Reported measurements

- Pb4(OH)4Pb(S2O3)3 (cubothioplumbite, cubic, calculated from X-ray cell): density (lab-measured) 5.748 g/cm³
- HfO2: density (lab-measured) 10.1 g/cm³
- RhAl: density (lab-measured) 8.1 g/cm³
- Pb(Mg0.33Nb0.67)O3 (perovskite-type): density (lab-measured) 8.187 g/cm³
- Mg (99.97% pure): density (lab-measured) 1.74 g/cm³
- Na(NH4)(PO3OH)(H2O)4 (P-1, stercorite, calculated from X-ray cell): density (lab-measured) 1.578 g/cm³
- Cs2Sn4Se9(H2O)1 (orthorhombic): density (lab-measured) 4.542 g/cm³
- H2 (P63/mmc, hcp, 4 K): density (lab-measured) 0.088 g/cm³
- NaAgF4 (I4/mcm, powder, KBrF4 type, X-ray density): density (lab-measured) 4.23 g/cm³
- KH2PO4 (tetragonal, printed as specific gravity): density (lab-measured) 2.338 g/cm³
- InLaS3 (Pbam, orthorhombic): density (lab-measured) 4.71 g/cm³
- TiO: density (lab-measured) 4.9 g/cm³